- Ni2Mn1.372Fe0.02In0.608 (L21 austenite, in 0.05 T, field cooling): Curie temperature (lab-measured) 307 K
- Mn0.384Zn0.244Ni0.122Fe2.250O4 (Fd-3m, spinel): Curie temperature (lab-measured) 606 K
- ErFe7.8Mn4.2 (I4/mmm, ThMn12 type, in 50 Oe): Curie temperature (lab-measured) 154 K
- Nd0.5Sr0.5MnO3 (Pnma, orthorhombic perovskite, approximate; antiferromagnetic below 115 K): Curie temperature (lab-measured) 250 K
- FeRh (Pm-3m, CsCl type, near-equiatomic; ferromagnetic phase above about 350 K): Curie temperature (lab-measured) 680 K
- Ga0.94Mn0.06As (F-43m, film, zincblende, p-type, 70 nm epitaxial film on GaAs (001), grown at 270 °C): Curie temperature (lab-measured) 70 K
- MgFe2O4 (Fd-3m, ceramic, spinel, quenched from 1570 K): Curie temperature (lab-measured) 564 K
- Co1.8Mn1.2O4 (approximate): Curie temperature (lab-measured) 205 K
- CeRu2Ge2: Curie temperature (lab-measured) 7.9 K
- Ni2MnGa0.88Cu0.12 (polycrystal, martensite): Curie temperature (lab-measured) 340 K
- Ba7EuCu16P30 (Pbcn, orthorhombic superstructure of type-I clathrate, ordering presumed ferromagnetic): Curie temperature (lab-measured) 2.9 K
- HoAl (Pbcm): Curie temperature (lab-measured) 26 K